Laboratory data

In the laboratory, Y3Fe5O12 (garnet) shows a density of 5.13 g/cm³.
According to lab measurements, K2ZrSi2O7 (P21/c, monoclinic, X-ray density) has a density of 3.28 g/cm³.